Measured properties

Experiments find that Ag (volume diffusion, for Ag) has a diffusion prefactor D0 of 0.7 cm²/s. Experiments find that Ti (polycrystal, hcp, dilute limit, for H) has a diffusion prefactor D0 of 0.015 cm²/s. Experiments find that U (γ, chemical diffusion, solid solution, for Sr, 1073 to 1273 K) has a diffusion prefactor D0 of 0.00238 cm²/s. Experiments find that Fe (Fm-3m, γ, for H) has a diffusion prefactor D0 of 0.0081 cm²/s. Experiments find that Fe (γ, for V, 1375 to 1629 K) has a diffusion prefactor D0 of 0.62 cm²/s. Experiment gives Fe (Fm-3m, γ, approximate value, for Fe) a diffusion prefactor D0 of 0.18 cm²/s. Experiment gives Ca0.43Na0.57Al1.43Si2.57O8 (plagioclase, for Sr, along perpendicular to [001]) a diffusion prefactor D0 of 0.0018 cm²/s. Experiment gives Mg1.8Fe0.2SiO4 (olivine, along IW oxygen buffer, for Cr, along a) a diffusion prefactor D0 of 0.049 cm²/s. Experiments find that SiO2 (quartz, for Na, along c, 873 to 1073 K) has a diffusion prefactor D0 of 0.007 cm²/s. Experiments find that Fe (γ, 0-0.7 at% Ti, for Ti, 1348 to 1498 K) has a diffusion prefactor D0 of 0.15 cm²/s. Experiments find that Ag (fcc, for Ag) has a diffusion prefactor D0 of 0.72 cm²/s. Experiment gives Hf (Im-3m, polycrystal, β, 97.9% purity, for Hf, 2068 to 2268 K) a diffusion prefactor D0 of 0.0012 cm²/s. Experiments find that U0.3Zr0.7 (γ, interdiffusion, for Zr, 1223 to 1348 K) has a diffusion prefactor D0 of 5.5e-05 cm²/s. Experiment gives Si (amorphous, film, a-Si:H, hydrogenated amorphous silicon, plasma-grown, dense, for H) a diffusion prefactor D0 of 0.011 cm²/s. Experiments find that Ti (Im-3m, β, below about 1200 C, for Ni) has a diffusion prefactor D0 of 0.017 cm²/s. Experiments find that Ag0.72Cd0.28 (tracer diffusion in homogeneous alloy; percentages taken as atomic, for Ag, 778 to 1013 K) has a diffusion prefactor D0 of 0.16 cm²/s. Experiments find that Ni (for D, 723 to 1273 K) has a diffusion prefactor D0 of 0.00527 cm²/s. Experiments find that Si (intrinsic, for B) has a diffusion prefactor D0 of 0.76 cm²/s. Experiments find that Sb (for Sb, in the basal plane, 753 to 873 K) has a diffusion prefactor D0 of 17 cm²/s. Experiments find that SiO2 (amorphous, for Au) has a diffusion prefactor D0 of 1.52e-07 cm²/s. Experiments find that Au (vacancy mechanism, for Ag) has a diffusion prefactor D0 of 0.075 cm²/s. Experiments find that Pu (polycrystal, ε, for Ag, 753 to 913 K) has a diffusion prefactor D0 of 4.9e-05 cm²/s. Experiments find that Al (polycrystal, for Al, 723 to 923 K) has a diffusion prefactor D0 of 1.71 cm²/s. Experiment gives Ti0.9Cr0.1 (beta, for Cr, 1198 to 1473 K) a diffusion prefactor D0 of 0.02 cm²/s. Experiment gives NbC (for Nb) a diffusion prefactor D0 of 1.25 cm²/s. Experiment gives W (for C, 1373 to 1873 K) a diffusion prefactor D0 of 0.0891 cm²/s. Experiment gives Ag (for Fe, 1073 to 1205 K) a diffusion prefactor D0 of 2.6 cm²/s. Experiment gives Ca0.95Na0.05Al1.95Si2.05O8 (plagioclase, for Mg, along c) a diffusion prefactor D0 of 0.012 cm²/s. Experiment gives Tl (P63/mmc, α, for Tl, in the basal plane, 420 to 500 K) a diffusion prefactor D0 of 0.4 cm²/s. Experiments find that Fe (Im-3m, α, for C) has a diffusion prefactor D0 of 0.0079 cm²/s. Experiment gives Ti (polycrystal, β, for Nb, 1273 to 1523 K) a diffusion prefactor D0 of 0.005 cm²/s. Experiment gives Cu (fcc, self-diffusion, for Cu) a diffusion prefactor D0 of 0.2 cm²/s.